Values from experiment

When ZrC (cubic) is measured, the microindentation hardness is 2930 kgf/mm².

Researchers measured W2B5 and found that its microindentation hardness is 2660 kgf/mm².

Researchers measured Mo3Si (cubic) and found that its microindentation hardness is 1300 kgf/mm².

Researchers measured HfC (cubic) and found that its microindentation hardness is 2650 kgf/mm².

When Ge is measured, the microindentation hardness is 780 kgf/mm².

When Ag0.655Se0.345 (single-phase Ag2Se-base solid solution, 34.5 at.% Se, annealed) is measured, the microindentation hardness is 40 kgf/mm².

Researchers measured VC0.72 (load 50 g) and found that its microindentation hardness is 2010 kgf/mm².

When NbN is measured, the microindentation hardness is 1400 kgf/mm².